Measurements on TaSb2 (NbAs2 type) yield a monoclinic angle β of 120.39 °.

By experiment, one obtains for NbSe2Cl2 (monoclinic) a monoclinic angle β of 109.02 °.

By experiment, one obtains for O2 (α) a monoclinic angle β of 132.53 °.

Measurements on Mg5(CO3)4(OH)2(H2O)4 (hydromagnesite) yield a monoclinic angle β of 114.44 °.

Measurements on ZnTlPO4 (NH4LiSO4-type framework) yield a monoclinic angle β of 90.61 °.

By experiment, one obtains for ZnRb2(PO3)4 (P21/n setting) a monoclinic angle β of 102.08 °.

By experiment, one obtains for As2S3 (orpiment) a monoclinic angle β of 90.47 °.

By experiment, one obtains for K2Ge4Se8 (monoclinic) a monoclinic angle β of 96.02 °.

By experiment, one obtains for S (powder, phase III of Geller (pressure-induced, quenched), quenched from high pressure; tentative monoclinic indexing, 298 K) a monoclinic angle β of 95.51 °.

Measurements on ZnWO4 (wolframite, Yb-doped laser crystal) yield a monoclinic angle β of 90.05 °.

Measurements on Li2RhF6 (Na2SnF6 type) yield a monoclinic angle β of 117.1 °.

By experiment, one obtains for Cu2Mg2(CO3)(OH)6(H2O)2 (callaghanite) a monoclinic angle β of 107.4 °.